Q: What magnetic order has been measured for LiCu2O2 (Pnma, incommensurate planar helicoidal)?
A: antiferromagnetic.

Q: What magnetic order has been measured for GdAlO3 (zero-field ground state)?
A: antiferromagnetic.

Q: What magnetic order has been measured for La(Fe0.80Al0.20)13 (amorphous, 4.2 K)?
A: ferromagnetic.

Task: give the experimental result for CrTiF5.
Answer: magnetic order ferrimagnetic

Task: give the experimental result for LaMnO3 (perovskite, A-type, undoped).
Answer: magnetic order antiferromagnetic

Task: give the experimental result for Ba2CoGe2O7.
Answer: magnetic order antiferromagnetic

Q: What magnetic order has been measured for Au4Mn (ordered)?
A: ferromagnetic.

Q: What magnetic order has been measured for Ga0.95Mn0.05As (film)?
A: ferromagnetic.

Task: give the experimental result for LuNiO3 (perovskite).
Answer: magnetic order antiferromagnetic

Q: What magnetic order has been measured for Ho0.65Er0.35Fe2?
A: ferrimagnetic.

Task: give the experimental result for Eu2IrH5.
Answer: magnetic order ferromagnetic

Q: What magnetic order has been measured for DyRh4B4 (P42/nmc, CeCo4B4 type)?
A: ferromagnetic.

Task: give the experimental result for TbCo4B4.
Answer: magnetic order antiferromagnetic

Q: What magnetic order has been measured for CeSb0.29Te0.71 (Fm-3m, rocksalt)?
A: antiferromagnetic.

Task: give the experimental result for ZnFe2O4 (Fd-3m, normal spinel, bulk, below 10 K).
Answer: magnetic order antiferromagnetic

Q: What magnetic order has been measured for TbFeWO6 (Pna21, Fe moments; Tb moments order separately at 2.4 K)?
A: antiferromagnetic.

Q: What magnetic order has been measured for NaNiF3 (Pnma, orthorhombic distorted perovskite, weakly canted, weak ferromagnetic moment)?
A: antiferromagnetic.

Q: What magnetic order has been measured for NiPSe3?
A: antiferromagnetic.

Task: give the experimental result for Fe3GaTe2.
Answer: magnetic order ferromagnetic

Task: give the experimental result for MnRhP (P-62m, Fe2P type).
Answer: magnetic order ferromagnetic

Q: What magnetic order has been measured for ZnCr2Se4 (spinel)?
A: antiferromagnetic.

Q: What magnetic order has been measured for Li2IrO3?
A: antiferromagnetic.

Task: give the experimental result for WV2O6 (P42/mnm, powder, trirutile).
Answer: magnetic order antiferromagnetic

Q: What magnetic order has been measured for GdMnSi (P4/nmm, PbFCl type)?
A: ferrimagnetic.